Experimental results

According to lab measurements, SrF2 (Fm-3m, fluorite, 80 K) has a zone-centre LO phonon of 384 cm⁻¹.
In the laboratory, HgTe (300 K) shows a zone-centre LO phonon of 138 cm⁻¹.
In the laboratory, CoO (Fm-3m, NaCl type) shows a zone-centre LO phonon of 520 cm⁻¹.
In the laboratory, In0.3Ga0.7As (film, InAs-like mode, carbon-doped p-type, x approximately 0.3, 298 K) shows a zone-centre LO phonon of 232 cm⁻¹.
In the laboratory, CdS0.77Se0.23 (A1, upper of two modes, along c) shows a zone-centre LO phonon of 295 cm⁻¹.
According to lab measurements, Cd0.51Mn0.49Te (film, MnTe-like LO2 mode, 80 K) has a zone-centre LO phonon of 208 cm⁻¹.
In the laboratory, GaSb (zincblende) shows a zone-centre LO phonon of 241 cm⁻¹.
According to lab measurements, CaF2 (cubic, 298 K) has a zone-centre LO phonon of 482 cm⁻¹.
In the laboratory, CdSe (wurtzite, 785 nm excitation, 300 K) shows a zone-centre LO phonon of 207.1 cm⁻¹.
In the laboratory, EuF2 (Fm-3m, fluorite, 298 K) shows a zone-centre LO phonon of 347 cm⁻¹.
According to lab measurements, CeO2 (F1u mode) has a zone-centre LO phonon of 585 cm⁻¹.
According to lab measurements, CaF2 has a zone-centre LO phonon of 460 cm⁻¹.
According to lab measurements, SiC (F-43m, film, 3C, epitaxial film on Si, under about 0.3 GPa residual tensile stress) has a zone-centre LO phonon of 965.56 cm⁻¹.
In the laboratory, LiCl (derived from TO frequency and measured dielectric constants) shows a zone-centre LO phonon of 398 cm⁻¹.
According to lab measurements, BAs (F-43m, zinc blende) has a zone-centre LO phonon of 714 cm⁻¹.
According to lab measurements, GaN (P63mc, wurtzite, E1) has a zone-centre LO phonon of 745 cm⁻¹.